## Hg(CN)2
Measured results
density: 4 g/cm³

## MgSO4(H2O)7 (289 K)
Measured results
density: 1.678 g/cm³

## UO3
Measured results
density: 8.34 g/cm³

## PbO (litharge)
Measured results
density: 9.3 g/cm³